Laboratory data

compound, source, formation enthalpy [kJ/mol]
"Mg3Al2Si3O12 (pyrope, calorimetric, 298 K)", measured, -6290
"SiO2 (coesite, 298 K)", measured, -905
"CaH2 (orthorhombic, 298 K)", measured, -182
NpO2(NO3)2(H2O)6 (298 K), measured, -3010
FeSe (298 K), measured, -69
"Er2(SeO3)3(H2O)8 (amorphous, octahydrate, water content assumed, 298 K)", measured, -5180
"Fe3P (tetragonal, 298 K)", measured, -164
InF3 (298 K), measured, -1190
TlI, measured, -124
Co3O4 (298 K), measured, -867
K2U2O7 (298.15 K), measured, -3250
"Ce2O3 (A-type hexagonal, 298 K)", measured, -1790